Laboratory data

## AuMn
Measured results
Néel temperature: 225 °C

## Cr (99.8% pure Cr)
Measured results
Néel temperature: 40 °C

## Cr2O3 (R-3c, D5_1 (corundum type))
Measured results
Néel temperature: 40 °C

## Fe0.5Mn0.5 (γ (fcc))
Measured results
Néel temperature: 230 °C

## Dy (helimagnetic ordering)
Measured results
Néel temperature: -93 °C

## Mn1.03Pd0.97 (P4/mmm, CuAuI type)
Measured results
Néel temperature: 490 °C

## NiO (Fm-3m, NaCl type)
Measured results
Néel temperature: 250 °C

## Co2SiO4
Measured results
Néel temperature: -224 °C

## Fe2O3 (hematite, canted antiferromagnet)
Measured results
Néel temperature: 680 °C

## Fe2O3 (α (haematite), single second-order magnetic order-disorder transition)
Measured results
Néel temperature: 683 °C

## FeTiO3 (ilmenite, approximate)
Measured results
Néel temperature: -210 °C

## FeOOH (α, goethite, weakly ferromagnetic antiferromagnet, listed as Curie temperature)
Measured results
Néel temperature: 110 °C

## BiFeO3 (R3c, rhombohedral perovskite)
Measured results
Néel temperature: 375 °C

## FeSiO3 (ferrosilite)
Measured results
Néel temperature: -233 °C

## Cr2O3 (R-3c, corundum)
Measured results
Néel temperature: 33 °C

## Mn0.90Pt1.10 (P4/mmm, CuAuI type)
Measured results
Néel temperature: 630 °C

## FeOOH (α, goethite, approximate)
Measured results
Néel temperature: 120 °C

## BiFeO3 (perovskite)
Measured results
Néel temperature: 370 °C

## NiO (approximate, from property anomalies)
Measured results
Néel temperature: 250 °C

## MnO (rock salt)
Measured results
Néel temperature: -153 °C